[experimental] ZnS (F-43m, sphalerite, at radio frequency): static permittivity = 7.9
[experimental] Ca0.35Nd0.35Li0.25TiO3 (ceramic, at microwave (GHz) frequency): static permittivity = 134
[experimental] SrSnO3 (ceramic): static permittivity = 12
[experimental] BN (F-43m, cubic): static permittivity = 6.5
[experimental] Ca0.65Sm0.35Ti0.65Ga0.35O3 (ceramic, microwave frequency): static permittivity = 45
[experimental] KBr (Fm-3m, NaCl structure): static permittivity = 4.8
[experimental] C (diamond, at 1 MHz, high-pressure diamond): static permittivity = 5.7
[experimental] Bi0.36Sc0.36Pb0.64Ti0.64O3 (ceramic, perovskite, ε33, constant stress, morphotropic phase boundary): static permittivity = 2010
[experimental] SiO2 (amorphous, fused silica, same value from 100 Hz to 10 GHz, 298 K): static permittivity = 3.8
[experimental] LiNbO3 (3m, clamped, congruent Li/Nb=0.972, along c): static permittivity = 26
[experimental] LiTaO3 (along a): static permittivity = 43
[experimental] CuCl (cubic, at 3 MHz, 293 K): static permittivity = 10